- Li0.5Fe0.05Ta0.95S2 (P-3m1, powder, 1T, relative to Fe metal; doublet 2 of 2, high-spin Fe2+, for Fe, 298 K): isomer shift (experimental) 0.74 mm/s
- EuCl3(H2O)6 (151Eu 21.6 keV, against 151Sm in Sm2O3 source at room temperature, for Eu, 298 K): isomer shift (experimental) -0.5 mm/s
- EuLa2Se4 (151Eu, Eu2+, against Eu2O3, for Eu, 298 K): isomer shift (experimental) -13 mm/s
- Fe3O4 (film, magnetite, against alpha-Fe, lower-field sextet, sample A1, for Fe, 298 K): isomer shift (experimental) 0.67 mm/s
- FeOOH (γ, against bcc Fe, for Fe, 295 K): isomer shift (experimental) 0.38 mm/s
- SrFe6Cr6O19 (12k site, relative to Rh, paramagnetic, for Fe, 489 K): isomer shift (experimental) 0.08 mm/s
- OsO4 (69.6 keV line of 189Os, relative to 189Ir metal source, for Os): isomer shift (experimental) -0.11 mm/s
- FeS2 (Pa-3, powder, pyrite, against alpha-Fe; natural pyrite in sediment, for Fe, 293 K): isomer shift (experimental) 0.31 mm/s
- Fe2.625Cr0.375Al0.5Si0.5 (relative to alpha-Fe; Fe with 4 Fe nearest neighbours (A,C site), for Fe, 298 K): isomer shift (experimental) 0.2 mm/s
- K4Fe(CN)6(H2O)3 (against 310 stainless steel, for Fe, 298 K): isomer shift (experimental) 0.083 mm/s
- Ce1.117Fe4B4 (relative to α-Fe, for Fe, 300 K): isomer shift (experimental) 0.01 mm/s
- Li0.5Cr1.25Fe1.25O4 (ceramic, spinel, against alpha-Fe, octahedral B site, for Fe, 77 K): isomer shift (experimental) 0.39 mm/s
- OsO4 (189Os 69.6 keV transition, relative to 189Ir metal source, for Os): isomer shift (experimental) -0.11 mm/s
- EuSO4 (153Eu 83-keV transition, relative to Eu2O3, for Eu, 4.2 K): isomer shift (experimental) 0.65 mm/s
- EuCd11 (relative to EuF3/SmF3, 151Eu 21.6 keV, for Eu): isomer shift (experimental) -12 mm/s
- YbCl3(H2O)6 (176Yb 82.2 keV, against Yb metal source at 4.2 K, for Yb, 4.2 K): isomer shift (experimental) 0.02 mm/s
- Ba0.5Dy0.5CoO3 (orthorhombic, high-energy line, 57Co-doped sample as source, against 310 stainless steel, for Fe, 110 K): isomer shift (experimental) 0.46 mm/s
- SnO (film, α, relative to BaSnO3; SnO component of film annealed at 200 C, 3.6% oxygen, for Sn, 295 K): isomer shift (experimental) 2.7 mm/s
- Mg5.5Al2.48Fe3.96(Si5.33Al2.66)O20(OH)16 (powder, chlorite (ripidolite), relative to alpha-Fe; Fe2+ main doublet, 86.8% area, for Fe, 298 K): isomer shift (experimental) 1.1 mm/s
- Gd1.1Fe4B4 (relative to alpha-Fe, minority phase in multiphase sample, for Fe, 300 K): isomer shift (experimental) 0.06 mm/s
- Cu (relative to alpha-Fe; dilute 57Fe source atoms in this host, sign converted to absorber convention, for Fe, 298 K): isomer shift (experimental) 0.23 mm/s
- Fe79P13B8 (amorphous, average, relative to pure iron, for Fe, 298 K): isomer shift (experimental) 0.14 mm/s
- BaFeSi4O10 (relative to iron metal at 290 K, for Fe, 77 K): isomer shift (experimental) 0.87 mm/s
- Ba0.2La0.8CoO3 (relative to Fe metal; high-energy line, high-spin trivalent site, for Fe, 721 K): isomer shift (experimental) 0.39 mm/s
- Fe2O3 (hematite, against alpha-Fe, for Fe, 295 K): isomer shift (experimental) 0.37 mm/s
- Rh2MnGe (Fm-3m, L2_1 Heusler, relative to CaSnO3; 2 at% Sn substituted at Ge site, for Sn, 295 K): isomer shift (experimental) 1.4 mm/s
- Cu5FeS4 (bornite, relative to stainless steel, for Fe, 300 K): isomer shift (experimental) 0.47 mm/s
- Au (relative to 197Pt/Pt source, for Au, 4.2 K): isomer shift (experimental) -1.2 mm/s
- Mg5.7Fe1.3Si8O22(OH)2 (amphibole, relative to Fe; octahedral Fe2+, area fraction 0.07, for Fe, 298 K): isomer shift (experimental) 1.2 mm/s
- Ca2Fe5Si8O22(OH)2 (ferroactinolite, relative to metallic Fe; Fe2+ at M1 and M3 sites, for Fe, 298 K): isomer shift (experimental) 1.1 mm/s
- LaFeO3 (powder, orthorhombic perovskite, relative to metallic iron at room temperature, for Fe, 298 K): isomer shift (experimental) 0.36 mm/s
- EuB6 (153Eu 83-keV transition, relative to Eu2O3, for Eu, 4.2 K): isomer shift (experimental) 0.35 mm/s